As measured, LiNbO3 (sign convention uncertain) is found to have a piezoelectric coefficient d22 of 20.8 pC/N.